Researchers measured Rb (Im-3m, A2, for Rb-Rb, 293 K) and found that its bond length is 4.937 Å.